Laboratory data

composition & method & saturation magnetostriction [10⁻⁶] \\
\hline
Fe0.909Al0.091 (along [100], 77 K) & experiment & 34 \\
Ni (fcc, saturation, along [100], 298 K) & experiment & -63.7 \\
CoFe2O4 (powder, inverse spinel) & experiment & -110 \\
Ni0.690Fe0.310 (cooled at 1.2 C/h, more nearly ordered, along [111], 298 K) & experiment & 10.8 \\